Task: give the experimental result for YBa2Cu3O6.35 (YBa2Cu3O7 type with oxygen superstructure, Cu2 site, extrapolated to 0 K, for Cu).
Answer: ordered moment 0.4 μB

Task: give the experimental result for Ho (basal-plane spiral component of low-temperature conical structure, for Ho, in the basal plane).
Answer: ordered moment 9.5 μB

Task: give the experimental result for SeMnO3 (Pnma, powder, perovskite, for Mn, 2.6 K).
Answer: ordered moment 4.64 μB

Task: give the experimental result for TbSr2Cu2.69Mo0.31O7 (at saturation, for Tb, along [001]).
Answer: ordered moment 7 μB

Task: give the experimental result for MnPt3 (Pm-3m, Cu3Au type, ordered state, for Pt).
Answer: ordered moment 0.26 μB

Task: give the experimental result for TbAl (Pbcm, for Tb, 4.2 K).
Answer: ordered moment 8.8 μB

Q: What ordered moment has been measured for NiO (for Ni)?
A: 1.8 μB.

Task: give the experimental result for SrLaCrO4 (I4/mmm, K2NiF4 type, for Cr, in the basal plane).
Answer: ordered moment 2 μB

Q: What ordered moment has been measured for FePd3 (ordered alloy, for Pd, 300 K)?
A: 0.3 μB.

Q: What ordered moment has been measured for UPt3 (P63/mmc, for U, along a)?
A: 0.02 μB.

Task: give the experimental result for DyCrO4 (I41/a, powder, scheelite, for Dy, in the basal plane, 1.2 K).
Answer: ordered moment 10 μB

Q: What ordered moment has been measured for Ni3Co (for Ni)?
A: 0.6 μB.

Task: give the experimental result for NpCo2Ge2 (I4/mmm, ThCr2Si2 type, for Np).
Answer: ordered moment 1.5 μB

Task: give the experimental result for TbVO3 (Pnma, for Tb, 1.5 K).
Answer: ordered moment 7.6 μB

Q: What ordered moment has been measured for Y2Fe14BH3.6 (P42/mnm, 4c site, for Fe, 10 K)?
A: 1.95 μB.

Task: give the experimental result for Mn3Zn0.96N (polycrystal, antiperovskite, M_NTE phase, for Mn, 140 K).
Answer: ordered moment 2.72 μB